Values from experiment

By experiment, one obtains for Au5Sn (ζ') a density of 16300 kg/m³.

By experiment, one obtains for CaI2 (298 K) a density of 3956 kg/m³.

By experiment, one obtains for HgI2 a density of 6271 kg/m³.

Measurements on Pb (polycrystal, rolled) yield a density of 11400 kg/m³.

By experiment, one obtains for SiO2 (powder, industrial siliceous filler, purity above 99.6%) a density of 2650 kg/m³.

Measurements on Al2O3 (P63mc, κ', 298 K) yield a density of 3680 kg/m³.

By experiment, one obtains for ZrFe2 (Fd-3m, polycrystal, C15 Laves, theoretical density from lattice constant) a density of 7614 kg/m³.

By experiment, one obtains for Cr3C2 (orthorhombic) a density of 6740 kg/m³.

Measurements on Au0.7029Cu0.2971 yield a density of 16810 kg/m³.

By experiment, one obtains for Pr2(WO4)3 (C2/c) a density of 6870 kg/m³.

Measurements on Be (298 K) yield a density of 1854 kg/m³.

Measurements on Bi (at STP) yield a density of 9750 kg/m³.

Measurements on H2 (solid, para-hydrogen, 10 K) yield a density of 88.136 kg/m³.

Measurements on CaSO4(H2O)2 (natural) yield a density of 2320 kg/m³.

Measurements on P (white, 293 K) yield a density of 1820 kg/m³.

By experiment, one obtains for SiO2 (C2/c, α tridymite) a density of 2270 kg/m³.

By experiment, one obtains for Pb (293 K) a density of 11294 kg/m³.

By experiment, one obtains for Mn2.4Ga (tetragonal, from X-ray cell, 300 K) a density of 6133 kg/m³.

Measurements on Fe (standard conditions) yield a density of 7870 kg/m³.

By experiment, one obtains for Ce (600 K) a density of 6820 kg/m³.

Measurements on CO2 (solid, solid cryogen) yield a density of 1700 kg/m³.

By experiment, one obtains for Al2O3 (trigonal) a density of 3986 kg/m³.

By experiment, one obtains for Pt0.826Rh0.174 (annealed, composition converted from wt%, 273.15 K) a density of 19970 kg/m³.

By experiment, one obtains for Ge2Sb2Te5 (film, fcc, 298 K) a density of 6270 kg/m³.

By experiment, one obtains for Mn (100 K) a density of 7530 kg/m³.

Measurements on V2O5 (298 K) yield a density of 3370 kg/m³.

Measurements on Pt (294.25 K) yield a density of 21380 kg/m³.

By experiment, one obtains for CoV2O4 (Fd-3m) a density of 4950 kg/m³.

Measurements on U (polycrystal, 600 K) yield a density of 18790 kg/m³.

By experiment, one obtains for K (Im-3m, bcc, 293 K) a density of 862 kg/m³.

By experiment, one obtains for PbMg0.2367Nb0.4733Ti0.29O3 a density of 7740 kg/m³.

Measurements on Y2SiO5 (C2/c, I2/a setting) yield a density of 4490 kg/m³.